Researchers measured Cr (Im-3m, bcc, incommensurate) and found that its Néel temperature is 312.7 K.
Researchers measured Cr0.9901Ni0.0099 and found that its Néel temperature is 207 K.
When Cs3Cu2Cl7(H2O)2 is measured, the Néel temperature is 1.625 K.
Researchers measured DyH3 and found that its Néel temperature is 3.5 K.